Reported measurements

composition, source, density [g/cm³]
K2SO4, experimental, 2.6673
K3Co(CN)6, experimental, 1.9
"Ca2Mg5Si8O22(OH)2 (tremolite, natural, 298 K)", experimental, 2.981
"SiO2 (amorphous, film, grown by steam oxidation)", experimental, 2.32
KAuCl4, experimental, 3.79
"Si (whisker, 293 K)", experimental, 2.3
"Nb3SiTe6 (orthorhombic, calculated from X-ray cell)", experimental, 6.991
"NaTi2Al5O12 (Pbam, X-ray density)", experimental, 3.6
"Bi2Te3 (tellurobismuthite, natural mineral, Whitehorn, 0.4% gangue)", experimental, 7.816
CaZrSi2O7 (gittinsite), experimental, 3.63
"Na2CO3 (C2/m, natrite, calculated from X-ray cell)", experimental, 2.55
MgCO3 (298 K), experimental, 3.1
"Cu3(CO3)2(OH)2 (P21/c, azurite)", experimental, 3.77
"LiCoO2 (R-3m, layered, theoretical (crystallographic) density)", experimental, 5.1
"Fe2B(PO4)3 (trigonal, calculated from X-ray cell)", experimental, 3.2758
"SiO2 (α-cristobalite, calculated from X-ray cell)", experimental, 2.32